Values from experiment

GaN (film, 1e+19 carriers per cm³, n-type) was studied experimentally, and its electron mobility equals 200 cm²/(V s).
As measured, GaAs (2.6e+17 carriers per cm³, n-type, Bridgman-grown, mainly silicon contaminated, 300 K) is found to have an electron mobility of 3700 cm²/(V s).